Measurements on Mn (standard enthalpy of vaporization to monatomic gas at 298 K, 298 K) yield a cohesive energy of 283 kJ/mol.
By experiment, one obtains for Al (sublimation enthalpy at 25 C, 298 K) a cohesive energy of 324 kJ/mol.